Reported measurements

When Cs2RuO4 (β-K2SO4 type) is measured, the unit cell is a = 8.512 Å, b = 6.475 Å, c = 11.458 Å. Researchers measured Mg3Si2O5(OH)4 (antigorite, natural serpentinite sample, orthorhombic six-layer cell) and found that its unit cell is b = 9.204 Å. When Na2Ca3(CO3)4 (P1n1 setting, synthesized at 6 GPa) is measured, the unit cell is a = 31.442 Å, b = 8.196 Å, c = 7.436 Å. Researchers measured Ca3Si(SO4)(SO3)(OH)6(H2O)11 (hielscherite, hexagonal) and found that its unit cell is a = 11.118 Å, c = 10.538 Å. When Be2W (P63/mmc, MgZn2 type (C14)) is measured, the unit cell is a = 4.446 Å, c = 7.289 Å. When Cd5(PO4)2SiO4 (silicocarnotite type) is measured, the unit cell is a = 6.692 Å, b = 14.99 Å, c = 10.14 Å. When Rb3TbF7 (Fm-3m, cubic) is measured, the unit cell is a = 9.49 Å. When TiO2 (brookite) is measured, the unit cell is a = 5.44 Å, b = 9.17 Å, c = 5.135 Å.